Experimental results

Measurements on SmMnO3 (Mn sublattice ordering) yield a Néel temperature of 60 K.

Measurements on DyCu2Si2 (I4/mmm, ThCr2Si2 type) yield a Néel temperature of 10.5 K.